Reported measurements

Experiment gives Mg2Al4Si5O18 (cordierite, mean coefficient, labelled room temperature) a linear thermal expansion coefficient of 1.7 10⁻⁶/K.
Experiment gives Si3N4 (ceramic, sintered) a linear thermal expansion coefficient of 3.06 10⁻⁶/K.
Experiments find that SiC (substrate) has a linear thermal expansion coefficient of 4.4 10⁻⁶/K.
Experiments find that SiO2 (quartz, in the basal plane, 273 K) has a linear thermal expansion coefficient of 13.24 10⁻⁶/K.
Experiment gives Si (polycrystal) a linear thermal expansion coefficient of 2.8 10⁻⁶/K.
Experiments find that Si3N4 (polymorph unclear, along a) has a linear thermal expansion coefficient of 3.01 10⁻⁶/K.
Experiments find that BeO (ceramic, 99.5% BeO, density 2.87 g/cm3) has a linear thermal expansion coefficient of 7.5 10⁻⁶/K.
Experiments find that Ir (mean coefficient, 1273 K) has a linear thermal expansion coefficient of 7.91 10⁻⁶/K.